Reported measurements

## CaAl18(PO4)12(OH)20(H2O)28 (matulaite)
Experimental results
density: 2.33 g/cm³

## Sr(IO3)2
Experimental results
density: 5.04 g/cm³